Values from experiment

## Y (α, 298 K)
Experimental results
standard entropy: 44.5 J/(mol K)

## BaI2 (298 K)
Experimental results
standard entropy: 167 J/(mol K)

## Ag8GeTe6 (298 K)
Experimental results
standard entropy: 745.8 J/(mol K)

## ZrC (cubic, 298 K)
Experimental results
standard entropy: 33.3 J/(mol K)

## YH2 (cubic, 298 K)
Experimental results
standard entropy: 38.4 J/(mol K)

## Mo (298 K)
Experimental results
standard entropy: 27.5 J/(mol K)

## NiFe2O4 (298 K)
Experimental results
standard entropy: 126 J/(mol K)

## Fe (native iron, 298 K)
Experimental results
standard entropy: 27.09 J/(mol K)

## MgSO4(H2O)7 (epsomite, 298.15 K)
Experimental results
standard entropy: 372.3 J/(mol K)

## Fe(OH)3 (precipitated)
Experimental results
standard entropy: 105 J/(mol K)

## UAsS (298.15 K)
Experimental results
standard entropy: 114.5 J/(mol K)

## PH4Br (298 K)
Experimental results
standard entropy: 110 J/(mol K)